Laboratory data

- ZrB2 (ceramic, fully dense single-phase, approximate): Young's modulus (lab-measured) 490 GPa
- Al2O3 (polycrystal, trigonal, polycrystal average from single-crystal data, 293 K): Young's modulus (lab-measured) 402 GPa
- Al18B4O33 (whisker, along c): Young's modulus (lab-measured) 400 GPa
- Ni (film, electroplated film on Si, nanoindentation, 298 K): Young's modulus (lab-measured) 202 GPa
- SiC: Young's modulus (lab-measured) 510 GPa
- Cr (fibre or wire): Young's modulus (lab-measured) 290 GPa
- Ni (along [100]): Young's modulus (lab-measured) 130 GPa
- Ca (Fm-3m, fcc): Young's modulus (lab-measured) 23.4 GPa
- In0.005PbSe (polycrystal, hot pressed): Young's modulus (lab-measured) 65.9 GPa
- Al2O3 (ceramic, translucent alumina, commercial grade): Young's modulus (lab-measured) 393 GPa
- Al (film, evaporated): Young's modulus (lab-measured) 70 GPa
- BeO (whisker, along whisker axis): Young's modulus (lab-measured) 410 GPa
- Al2O3 (R-3c, α (corundum), along c, 298 K): Young's modulus (lab-measured) 435 GPa
- SiC (ceramic): Young's modulus (lab-measured) 388.6 GPa
- TiO2 (P42/mnm, ceramic, rutile): Young's modulus (lab-measured) 283 GPa
- Cd (minimum over crystal directions): Young's modulus (lab-measured) 28.3 GPa
- Al (fcc, 99.5% purity): Young's modulus (lab-measured) 70 GPa
- Ti3AlC2 (ceramic): Young's modulus (lab-measured) 288 GPa
- ZnS (grade ZnS(m)): Young's modulus (lab-measured) 87.6 GPa
- Fe32Ni36Cr14P12B6 (amorphous): Young's modulus (lab-measured) 144 GPa
- Th (Fm-3m, fcc): Young's modulus (lab-measured) 78.6 GPa
- Fe (along [111]): Young's modulus (lab-measured) 283.3 GPa
- Al2O3 (ceramic, hexagonal): Young's modulus (lab-measured) 380 GPa
- NiAl (β, along [100]): Young's modulus (lab-measured) 100 GPa
- Be (commercial grade S-350): Young's modulus (lab-measured) 303 GPa
- C (Fd-3m, diamond): Young's modulus (lab-measured) 1136 GPa
- TiB2 (ceramic): Young's modulus (lab-measured) 534 GPa
- Zn (P63/mmc, hcp): Young's modulus (lab-measured) 105 GPa
- Pu (293 K): Young's modulus (lab-measured) 98.6 GPa
- Ta (bcc, 1273 K): Young's modulus (lab-measured) 152 GPa
- Zr: Young's modulus (lab-measured) 96 GPa
- W (commercially pure): Young's modulus (lab-measured) 407 GPa